Values from experiment

According to lab measurements, Zr (hcp, approximate) has a Debye temperature of 260 K.
According to lab measurements, Zr (high-temperature harmonic value, from entropy corrected to fixed volume, calorimetric) has a Debye temperature of 255 K.
In the laboratory, Tl (Debye fit where cv is half the Dulong-Petit value, calorimetric) shows a Debye temperature of 96 K.
According to lab measurements, KBr (representative value) has a Debye temperature of 177 K.
According to lab measurements, Pt (measured at about half the Debye temperature) has a Debye temperature of 240 K.
In the laboratory, Na (from specific heat near T = half the Debye temperature, calorimetric) shows a Debye temperature of 150 K.
In the laboratory, KBr (Fm-3m, rock salt, from room-temperature elastic constants, Hill average, elastic, 300 K) shows a Debye temperature of 170.4 K.
In the laboratory, YBa2Cu4O8 (Y124, effective value at 100 K, anharmonicity neglected, calorimetric, 100 K) shows a Debye temperature of 467 K.
In the laboratory, Ge (low-temperature limit, from T^3 specific heat, calorimetric) shows a Debye temperature of 374 K.
According to lab measurements, RbI (Fm-3m, NaCl structure, near 0 K, calorimetric, 0 K) has a Debye temperature of 103 K.
In the laboratory, FeS2 (determined at T about half the Debye temperature, calorimetric) shows a Debye temperature of 630 K.
In the laboratory, O2 (solid, fit at T near theta/2, calorimetric) shows a Debye temperature of 90 K.
In the laboratory, Nb (bulk value, listed beside LEED surface values) shows a Debye temperature of 281 K.
In the laboratory, LiTaO3 (diffraction) shows a Debye temperature of 452 K.
In the laboratory, ZrCo2 (elastic) shows a Debye temperature of 420 K.
In the laboratory, VC0.88 (Fm-3m, B1 (NaCl type), calorimetric) shows a Debye temperature of 659 K.
In the laboratory, Ag (derived from measured sound speeds, elastic) shows a Debye temperature of 207 K.
According to lab measurements, Ba8Ag3.4Ge41.5 (calorimetric) has a Debye temperature of 260 K.
In the laboratory, KCl (Fm-3m, NaCl structure, low-temperature limit, elastic, 0 K) shows a Debye temperature of 236.1 K.
According to lab measurements, Zn (Bloch-Grüneisen fit, high-temperature value (theta/3 to theta), resistivity) has a Debye temperature of 175 K.
In the laboratory, Li2Pt3B (P4332, polycrystal, normal state, fitted above Tc, calorimetric) shows a Debye temperature of 228 K.
According to lab measurements, NaBr (Fm-3m, rocksalt, low-temperature limit, calorimetric) has a Debye temperature of 225 K.
According to lab measurements, MgSiO3 (enstatite) has a Debye temperature of 719 K.
According to lab measurements, NH4H2PO4 (elastic) has a Debye temperature of 262 K.